Laboratory data

In the laboratory, Zr0.91Ce0.09O2 (ceramic, monoclinic, nominal composition, coexisting with tetragonal phase, 298 K) shows a monoclinic angle β of 98.938 °.

According to lab measurements, F (α, mC8, below -227.6 C) has a monoclinic angle β of 102.17 °.

According to lab measurements, Ba2(VO)(PO4)2 has a monoclinic angle β of 101.65 °.

In the laboratory, NpBr3(H2O)6 (monoclinic hexahydrate) shows a monoclinic angle β of 92.99 °.

In the laboratory, Li0.9Mo6O17 (monoclinic) shows a monoclinic angle β of 90.6 °.

In the laboratory, NaBeSi3O7(OH) (eudidymite) shows a monoclinic angle β of 103.75 °.

In the laboratory, (PbS)1.18TiS2 (monoclinic misfit layer, TiS2 sublattice) shows a monoclinic angle β of 95.29 °.

In the laboratory, Pb2As2O5 (paulmooreite) shows a monoclinic angle β of 109 °.